compound, source, heat capacity [J/(mol K)]
"Ag (Fm-3m, fcc, 293 K)", measured, 25
MgF2 (298 K), measured, 62
"GaF3 (R-3c, 298.15 K)", measured, 89
"PbS (galena, 298 K)", measured, 49
LiF (298.15 K), measured, 42
MgO (298 K), measured, 38
EuSe (298.15 K), measured, 51
Pd (293 K), measured, 25
KAl3(SO4)2(OH)6 (298.15 K), measured, 373
Cu0.979Sn0.021 (298 K), measured, 24
Fe, measured, 26
"SiO2 (P42/mnm, stishovite, 298 K)", measured, 42
Al (300 K), measured, 25
SbBr3 (298.15 K), measured, 113
Cr2O3 (294 to 325 K), measured, 112
Ge (273 K), measured, 22
"Mn (mean over 0 to 100 C, 273 to 373 K)", measured, 26
PbO2 (298 K), measured, 64
ThC1.93 (302.3 K), measured, 57
BaO (298 K), measured, 45
"CuSO4(H2O)5 (chalcanthite, 298 K)", measured, 281
PbO2, measured, 64
WO2 (298 K), measured, 56
"CdSO4 (α, 298 K)", measured, 100